- CaAl2O4 (P21/c): density (measured) 2945 kg/m³
- CaTiO3 (perovskite): density (measured) 4020 kg/m³
- Pb (Fm-3m, fcc, 293 K): density (measured) 11350 kg/m³
- Cd: density (measured) 8600 kg/m³
- BaI2 (298 K): density (measured) 5150 kg/m³
- FeCl3(H2O)6 (293 K): density (measured) 1820 kg/m³
- C (graphite): density (measured) 2211 kg/m³
- Li (200 K): density (measured) 541 kg/m³